| compound | unit cell, experimental |
|---|---|
| GdUO4 (Fm-3m, fluorite type) | a = 5.385 Å |